MgGa2O4 (for Mg-O) was studied experimentally, and its bond length equals 1.94 Å.
Cd (P63/mmc, hcp, six neighbours in the basal plane; other six at 3.28 A, for Cd-Cd) was studied experimentally, and its bond length equals 2.96 Å.
As measured, ZrSiO4 (I41/amd, zircon, for Si-O) is found to have a bond length of 1.62 Å.
PuO (Fm-3m, NaCl type, preparations of varying purity, for Pu-O) was studied experimentally, and its bond length equals 2.48 Å.
As measured, MgO (mean metal-anion distance, for Mg-O) is found to have a bond length of 2.105 Å.
As measured, Cd2Bi2O4Br2 (4 neighbours, for Cd-O) is found to have a bond length of 2.28 Å.
As measured, Zn3(BO3)2 (C2/c, monoclinic, Zn(3)-O(4), for Zn-O) is found to have a bond length of 1.918 Å.
KBiO3 (mean Bi-O distance, for Bi-O) was studied experimentally, and its bond length equals 2.1 Å.
As measured, Ni3S2 (R32, powder, low-temperature modification (heazlewoodite), longer pair of the distorted NiS4 tetrahedron, for Ni-S) is found to have a bond length of 2.28 Å.
As measured, CaB2O4 (III, mean over BO4 tetrahedra, for B-O) is found to have a bond length of 1.48 Å.
AuCl3 (P21/c, terminal Cl, for Au-Cl) was studied experimentally, and its bond length equals 2.23 Å.
As measured, CsAl(SO4)2(H2O)12 (alum, water H2O(2), first H, for O-H) is found to have a bond length of 0.974 Å.
As measured, Cs2As2F10O (As(2) to bridging O, for As-O) is found to have a bond length of 1.68 Å.
As measured, ZnSe (ZnS type, for Zn-Se) is found to have a bond length of 2.447 Å.
As measured, KZnF3 (Pm-3m, perovskite, for Zn-F) is found to have a bond length of 2.03 Å.
LiNH2BH3(NH3BH3) (P21/c, for Li-N) was studied experimentally, and its bond length equals 2.05 Å.
As measured, SrTiO3 (perovskite, for Ti-O) is found to have a bond length of 1.953 Å.
Ca2SrSc6O12 (P63/m, for Ca-O) was studied experimentally, and its bond length equals 2.33 Å.
RhTe (NiAs type, for Rh-Te) was studied experimentally, and its bond length equals 2.7 Å.
Y (for Y-Y) was studied experimentally, and its bond length equals 3.56 Å.
As measured, Cd (shorter of two sets, 6 neighbours, for Cd-Cd) is found to have a bond length of 2.98 Å.
As measured, Na2Co(SO4)2(H2O)4 (P21/c, cobalt blödite, mean, for S-O) is found to have a bond length of 1.48 Å.
Xe (Fm-3m, fcc, for Xe-Xe, 88 K) was studied experimentally, and its bond length equals 4.42 Å.
As measured, Fe1.68Mo6S8 (P-1, triclinic, mean distance, for Mo-S) is found to have a bond length of 2.47 Å.
CrI2 (Cmc21, CrI2(II), orthorhombic, for Cr-I) was studied experimentally, and its bond length equals 2.72 Å.
BeCl2 (Ibam, for Be-Cl) was studied experimentally, and its bond length equals 2.017 Å.
TiO (Fm-3m, NaCl type, metal-metal distance, 16% vacancies, for Ti-Ti) was studied experimentally, and its bond length equals 2.956 Å.
Na2B8O13 (mean over BO4 tetrahedra, for B-O) was studied experimentally, and its bond length equals 1.473 Å.
As measured, Ca3UO6 (P21/c, powder, for Ca-O) is found to have a bond length of 2.298 Å.
ZnF2 (for Zn-F) was studied experimentally, and its bond length equals 2.04 Å.
NaF (for Na-F) was studied experimentally, and its bond length equals 2.33 Å.
As measured, KBr (cation-anion distance, half the cubic cell edge, for K-Br) is found to have a bond length of 3.29 Å.